composition & method & Curie temperature [K] \\
\hline
Gd5Sn4 (first-order magnetic ordering transition) & experiment & 82 \\
NiAlFeO4 & experiment & 470 \\
RuSr2GdCu2O8 (1212-type) & experiment & 132 \\
Mn3GaC & experiment & 248 \\
GdAg0.8In0.2 & experiment & 40 \\
La1.2Sr1.8Mn2O7 (film, 327 structure, laser-ablated c-axis oriented film, composition of target) & experiment & 120 \\
ErCoAl (P63/mmc, MgZn2 type) & experiment & 25 \\
PdMnSb (F-43m, C1b) & experiment & 500 \\
FePt (Fm-3m, disordered fcc, atomically disordered) & experiment & 530 \\
URhGe & experiment & 9.6 \\
Pr2Fe17N2.5 (R-3m, Th2Zn17 type) & experiment & 728 \\
Y2Fe14B & experiment & 565 \\